Measurements on DyPt2Al3 (Cmmm, YPt2Al3 type, at 80 kOe, not fully saturated, 3 K) yield a saturation moment per atom of 0.923 μB.
Measurements on GdAl1.9Ni0.1 yield a saturation moment per atom of 2.4 μB.